| formula | spontaneous polarisation [μC/cm²], measured |
|---|---|
| LiNbO3 (trigonal, congruent composition) | 71 |
| Bi0.48Na0.44K0.04Ba0.04TiO3 (film, remanent polarisation) | 30 |
| LiTaO3 (221 K) | 50 |
| KSr2Nb5O15 (tungsten bronze type, 409 K) | 8 |
| LiCuVO4 (orthorhombic, magnetically induced, below ferroelectric transition) | 0.003 |
| BaTiO3 (tetragonal perovskite, approximate) | 26 |
| PbTiO3 (P4mm, tetragonal perovskite, remanent polarisation, along [001]) | 75 |
| Bi0.67Ba0.33Fe0.67Ti0.33O3 (ceramic, perovskite, 298 K) | 35 |
| PbZr0.54Ti0.46O3 (film, 350 nm film, high-temperature anneal, switched at 425 kV/cm, 468 K) | 5 |
| Ba0.25Sr0.75Nb2O6 (tetragonal tungsten bronze, remanent polarisation, along c, 306 K) | 6 |
| YMnO3 (P63cm, hexagonal, remanent) | 5.5 |
| La2Ti2O7 (loop not fully saturated, 298 K) | 5 |